Measured properties

(Ni0.75Zn0.25)3(PO4)2 (sarcopside) by measurement -> monoclinic angle β 91.11 °
PtI3 by measurement -> monoclinic angle β 101.25 °
PbAs2S4 (sartorite) by measurement -> monoclinic angle β 90 °
IrAsSb (arsenopyrite, 298 K) by measurement -> monoclinic angle β 114.2 °
CoSO4(H2O)7 (bieberite) by measurement -> monoclinic angle β 105.4 °
CuF2 (distorted rutile) by measurement -> monoclinic angle β 83.6 °
Cu4GeS4 (monoclinic) by measurement -> monoclinic angle β 100.9 °
DyCl3 (AlCl3 type, 298 K) by measurement -> monoclinic angle β 111.2 °